Measured properties

By experiment, one obtains for HgTl2SnS4 (tetragonal, calculated from X-ray cell) a density of 6.876 g/cm³.
By experiment, one obtains for Yb (293 K) a density of 6.953 g/cm³.
By experiment, one obtains for TiO2 (P42/mnm, rutile, synthetic, specific gravity) a density of 4.26 g/cm³.
By experiment, one obtains for Al2SiO5 (andalusite, natural, 1.1% of Al replaced by Mn, Fe, Ti) a density of 3.13 g/cm³.
By experiment, one obtains for XeF4 (monoclinic) a density of 4.04 g/cm³.
Measurements on Ca3(PO4)2 (β (whitlockite)) yield a density of 3.12 g/cm³.
By experiment, one obtains for U3O8 (α) a density of 8.43 g/cm³.
By experiment, one obtains for BaB8O11(OH)4 (P21/c, calculated from X-ray cell, 173 K) a density of 2.806 g/cm³.
By experiment, one obtains for Ta4AlC3 (α (413 MAX phase), theoretical density from lattice parameters) a density of 12.9 g/cm³.
Measurements on In5Sn8Sb13Se35 (calculated from X-ray cell) yield a density of 5.961 g/cm³.
By experiment, one obtains for NaI (273 K) a density of 3.6587 g/cm³.
Measurements on CuS (P63/mmc, covellite, synthetic material, specific gravity) yield a density of 4.671 g/cm³.
By experiment, one obtains for CaTiO3 (given as specific gravity, 293 K) a density of 4.1 g/cm³.
By experiment, one obtains for (NH4)2Cr2O7 (298 K) a density of 2.155 g/cm³.
Measurements on TiO2 (Pbca, brookite, typical value for natural mineral) yield a density of 4.11 g/cm³.
By experiment, one obtains for ZrC a density of 6.64 g/cm³.